Laboratory data

composition, source, optical gap [eV]
"AlN (film, doped with 2% O, direct edge analysis, VUV optical absorption)", experimental, 5.8